Laboratory data

Ag (fcc, high-purity, vacuum-annealed, 293 K) | experimental | resistivity 1.59 μΩ cm
Cs (200 K) | experimental | resistivity 12.22 μΩ cm
Tm (along a, 298 K) | experimental | resistivity 87 μΩ cm
Fe0.28TaS2 (300 K) | experimental | resistivity 27 μΩ cm